Values from experiment

Cs (Im-3m, A2 (bcc), for Cs-Cs, 298 K) | measured | bond length 5.318 Å
MgCr2O4 (Fd-3m, spinel, octahedral site, for Cr-O) | measured | bond length 1.994 Å
Mg1.75SiH0.5O4 (hydrous wadsleyite, average over Mg1 octahedron, for Mg-O, 298 K) | measured | bond length 2.081 Å
Ca2B6O11(H2O)5 (colemanite, phase I, hydroxyl O(8)-H(83), for O-H, 296 K) | measured | bond length 0.99 Å